Ta2O5 (film, thin-film capacitor dielectric) | experimental | static permittivity 25
CeO2 (ceramic, at 5.5 GHz, 30 K) | experimental | static permittivity 20
Ba2NaNb5O15 (free (constant stress), along a, 303 K) | experimental | static permittivity 246
MgO (Fm-3m, rock-salt, 100 Hz to 100 MHz, 298 K) | experimental | static permittivity 9.7
K0.5Na0.5NbO3 (ceramic, at 1 kHz, hot-pressed) | experimental | static permittivity 420
CsBr (at 1.6 kHz, 298 K) | experimental | static permittivity 6.4
PbTe (rock salt, 300 K) | experimental | static permittivity 412
Al2O3 (ceramic, 96% purity substrate) | experimental | static permittivity 9.5